Measured properties

SrSO4 (298.15 K) | experimental | heat capacity 24.3 cal/(mol K)
KNO3 (293 K) | experimental | heat capacity 22.8 cal/(mol K)
Na (constant pressure, 293 K) | experimental | heat capacity 6.9 cal/(mol K)
HgSe (298 K) | experimental | heat capacity 12.803 cal/(mol K)
CaAl2SiO6 (298 K) | experimental | heat capacity 39.59 cal/(mol K)
Np (α, 298 K) | experimental | heat capacity 7 cal/(mol K)
Sr(NO3)2 (mean over temperature range, 290 to 320 K) | experimental | heat capacity 38.3 cal/(mol K)
NbC0.825 (298.15 K) | experimental | heat capacity 8.41 cal/(mol K)
Mo3Si (298 K) | experimental | heat capacity 22.23 cal/(mol K)
CaWO4 (constant value given for the temperature range, 292 to 322 K) | experimental | heat capacity 27.9 cal/(mol K)
Sb2S3 (black, 298 K) | experimental | heat capacity 28.65 cal/(mol K)
AlBr3 (298 K) | experimental | heat capacity 24.5 cal/(mol K)
K2Mg(SO4)2(H2O)6 (292 to 323 K) | experimental | heat capacity 106 cal/(mol K)
La (dhcp, 298 K) | experimental | heat capacity 6.48 cal/(mol K)
PuCl3 (298 K) | experimental | heat capacity 24.58 cal/(mol K)
U (α, 298.16 K) | experimental | heat capacity 6.57 cal/(mol K)
NaBH4 (298 K) | experimental | heat capacity 20.7 cal/(mol K)
SrBr2 (298 K) | experimental | heat capacity 18.01 cal/(mol K)
Se (hexagonal, 298 K) | experimental | heat capacity 5.95 cal/(mol K)
(NH4)2PtCl6 (298 K) | experimental | heat capacity 56.8 cal/(mol K)
MgS (298.15 K) | experimental | heat capacity 10.19 cal/(mol K)
Zn2TiO4 (298 K) | experimental | heat capacity 32.821 cal/(mol K)
Mg2TiO4 (298 K) | experimental | heat capacity 30.72 cal/(mol K)
CaHPO4 (298.15 K) | experimental | heat capacity 26.3 cal/(mol K)
K2S (298 K) | experimental | heat capacity 18.193 cal/(mol K)
MgAl2O4 (298 K) | experimental | heat capacity 27.71 cal/(mol K)
TeCl4 (constant Cp fitted from 298 K to melting point, 298 K) | experimental | heat capacity 33.1 cal/(mol K)
Sr (fcc) | experimental | heat capacity 6.3 cal/(mol K)
Mn (SOL-A, 298 K) | experimental | heat capacity 6.293 cal/(mol K)
Se (hexagonal, black, 298 K) | experimental | heat capacity 6.062 cal/(mol K)
Na2SO4 (V, orthorhombic, 298.15 K) | experimental | heat capacity 30.64 cal/(mol K)
Cu (mean over 0-100 C, 273 to 373 K) | experimental | heat capacity 5.91 cal/(mol K)